Experimental results

As2S3 (amorphous, Tauc extrapolation, quadratic law, optical absorption, 298 K) by measurement -> optical gap 2.32 eV
CeO2 (O 2p to empty Ce 4f charge transfer, approximate) by measurement -> optical gap 3.2 eV
CdDy2S4 (approximate, optical absorption) by measurement -> optical gap 2.5 eV
Ge0.07GaN (film, 3.2e+15 carriers per cm³, wurtzite, direct, n-type, nominal composition, sputtered at 90 W, poorly crystalline, UV-Vis Tauc plot) by measurement -> optical gap 3.14 eV
Sr3Sc2Cu2S2O5 (polycrystal, direct, bulk) by measurement -> optical gap 3.1 eV
PbI2 (excitonic transition at the band edge, seen for both polarisations) by measurement -> optical gap 2.5 eV
Te (amorphous, photon energy where absorption coefficient is 100 cm-1, optical absorption, 300 K) by measurement -> optical gap 0.61 eV
InSb (1e+17 carriers per cm³, n-type, apparent absorption edge, optical absorption) by measurement -> optical gap 0.19 eV
In2S3 (γ, As-doped, absorption, 300 K) by measurement -> optical gap 1.88 eV
Bi3O4Cl (powder) by measurement -> optical gap 2.79 eV
Zn0.97Co0.03O (film, direct, nominal 3% Co doping, UV-Vis Tauc plot) by measurement -> optical gap 3.13 eV
NiO (film, 20 nm thick, DC sputtered at 16.67% O2, annealed in O2 at 400 °C, UV-Vis-NIR spectrophotometry, 298 K) by measurement -> optical gap 4.0 eV
ZnS (film, SILAR-grown film, ultrasonic-assisted rinsing) by measurement -> optical gap 3.67 eV
PbSe0.78Te0.22 (film, below 100 K, heavily n-type, edge raised by Burstein-Moss shift, approximate, FTIR absorption) by measurement -> optical gap 0.21 eV
NaNbO3 (Pbcm, powder, orthorhombic, solid-state reaction sample, UV-visible absorption) by measurement -> optical gap 3.4 eV
CdTe (film, cubic, as-deposited, electroplated at 55 C, Tauc plot) by measurement -> optical gap 1.54 eV